For Mo₃Pt, the band gap is zero.

With a band gap of 0.64 eV, PtS is a semiconductor.

What is the band gap of MgPtSi? It has none, as it is a metal.

The band gap of UPt₄Ge₁₂ is 0 eV, as it is metallic.